Laboratory data

compound, source, formation enthalpy [kJ/mol]
Ba(H2PO2)2 (298 K), experimental, -1762.3